Experimental results

## CdLa2Se4 (I-43d, Th3P4 type)
Measured results
unit cell: a = 8.94 Å

## HgBa2Ca2Cu3O8 (Hg-1223, underdoped, 293 K)
Measured results
unit cell: a = 3.84 Å

## Ti0.55Rh0.45 (P4/mmm, CuAu I type, annealed 1190 to 1300 C)
Measured results
unit cell: a = 4.27 Å, c = 3.33 Å

## AlBeSiO4(OH) (euclase)
Measured results
unit cell: a = 4.63 Å, b = 14.27 Å, c = 4.76 Å

## MoS2 (3R)
Measured results
unit cell: a = 3.16 Å, c = 18.33 Å

## Ca2SnS4 (orthorhombic)
Measured results
unit cell: c = 6.51 Å

## Pb3As4S9 (baumhauerite, monoclinic, cell with doubled a)
Measured results
unit cell: a = 45.51 Å, b = 8.3 Å, c = 7.9 Å

## Sr2FeMoO6 (I4/m, polycrystal, double perovskite, tetragonal I4/m, 78.07% Fe/Mo order, 298 K)
Measured results
unit cell: a = 5.57 Å, c = 7.9 Å